compound & method & magnetic order \\
\hline
Ba2NiF6 & experiment & antiferromagnetic \\
Eu2SiO4 (orthorhombic, 4.2 K) & experiment & ferromagnetic \\
Eu2Mg17 & experiment & antiferromagnetic \\
HoAlO3 & experiment & antiferromagnetic \\
NiCl2 & experiment & antiferromagnetic \\
CeAs (rocksalt (B1), AFI structure, zero field) & experiment & antiferromagnetic \\
PrSi2 & experiment & ferromagnetic \\
RbMnFe(CN)6 (LT phase) & experiment & ferromagnetic \\
RhNiMnSn (Fm-3m, L2_1 Heusler) & experiment & ferromagnetic \\
DyTiO3 (perovskite, at low temperature; ferromagnetic below Curie temperature) & experiment & ferrimagnetic \\
Zn0.989Fe0.011O (P63mc, film, wurtzite, observed at room temperature, sputtered on Al2O3 (0001), 298 K) & experiment & ferromagnetic \\
Gd4.75Pr0.25Si3.2Sn0.8 (Pnma, polycrystal, Gd5Si4 type orthorhombic, observed just below Curie temperature; minor GdSi-type phase present) & experiment & ferromagnetic \\
YVO3 (Pnma, GdFeO3-type perovskite, G-type spin order of V) & experiment & antiferromagnetic \\
Pr2Ni7 & experiment & ferromagnetic \\
La1.4Sr1.6Mn2O7 (layered, ferromagnetic bilayers coupled antiferromagnetically, 4.2 K) & experiment & antiferromagnetic \\
Cu2Mn1.2In0.8 (Heusler) & experiment & ferromagnetic \\
KCuF3 (polytype d) & experiment & antiferromagnetic \\
Pr0.5Sr0.5MnO3 (A-type, canted spin state below the Neel temperature) & experiment & antiferromagnetic \\
Dy (helical phase at higher temperature) & experiment & ferromagnetic \\
Fe0.662Co0.338 (35 wt% Co) & experiment & ferromagnetic \\
EuS0.5Se0.5 & experiment & ferromagnetic \\
BaIrO3 & experiment & ferromagnetic \\
DyFeO3 (Pnma, orthorhombic perovskite (Pbnm), zero field, below spin reorientation) & experiment & antiferromagnetic \\
UGe2 (weak) & experiment & ferromagnetic \\
Fe0.7Zn0.3V2O4 (polycrystal, spinel) & experiment & ferrimagnetic \\
YbPdCu4 (F-43m, C15b (AuBe5 type)) & experiment & ferromagnetic \\
Ni83P17 (amorphous, electrodeposited, weak ferromagnet) & experiment & ferromagnetic \\
LaTiO3 (stoichiometric) & experiment & antiferromagnetic \\
NiF2 (slightly canted, with parasitic ferromagnetism) & experiment & antiferromagnetic \\
CoFeNiCr (Fm-3m, polycrystal, fcc, 5 K) & experiment & ferromagnetic \\
EuTi0.5Nb0.5O3 (Pm-3m, cubic perovskite) & experiment & ferromagnetic \\
Mn3Zn0.96N (polycrystal, antiperovskite) & experiment & antiferromagnetic \\